Forbidden gap
- YbPd: 0 eV
- ErPd₂Sn: 0 eV